Measurements on GaAs (cubic, -43m, undoped, 300 K) yield a hole mobility of 400 cm²/(V s).
Measurements on InP (near-intrinsic impurity level, 400 K) yield a hole mobility of 60 cm²/(V s).
By experiment, one obtains for Ge (film, p-type evaporated film, 0.5 um thick) a hole mobility of 49 cm²/(V s).
Measurements on Si (lightly doped or intrinsic, 298 K) yield a hole mobility of 450 cm²/(V s).
By experiment, one obtains for C (Fd-3m, film, diamond, boron-doped homoepitaxial film, Hall, 298 K) a hole mobility of 470 cm²/(V s).
By experiment, one obtains for InP (highest reported, 300 K) a hole mobility of 150 cm²/(V s).
Measurements on GaTe (monoclinic) yield a hole mobility of 40 cm²/(V s).
By experiment, one obtains for GeSe (Pnma, orthorhombic, p-type) a hole mobility of 128.6 cm²/(V s).
By experiment, one obtains for Cu3SbSe4 (2.4e+18 carriers per cm³, sphalerite, Hall) a hole mobility of 135 cm²/(V s).
Measurements on ZnO (film, 1e+17 carriers per cm³, p-type, Li-doped, on glass) yield a hole mobility of 3.47 cm²/(V s).
By experiment, one obtains for Si (298 K) a hole mobility of 420 cm²/(V s).
By experiment, one obtains for Cu2O (specimen 1, in the dark, product of Hall constant and conductivity, Hall) a hole mobility of 126 cm²/(V s).
Measurements on Hg0.8Cd0.2Te (n-type material, approximate, 77 K) yield a hole mobility of 700 cm²/(V s).
Measurements on Si (1.2e+16 carriers per cm³, majority carriers, p-type Czochralski, compensated with B and P) yield a hole mobility of 329 cm²/(V s).
By experiment, one obtains for InSb (F-43m, zinc blende) a hole mobility of 700 cm²/(V s).
By experiment, one obtains for Pb0.976Eu0.024Se (film, 8.1e+16 carriers per cm³, p-type, epilayer on BaF2, Se enriched, Hall coefficient at 1 T, Hall, 77.4 K) a hole mobility of 2800 cm²/(V s).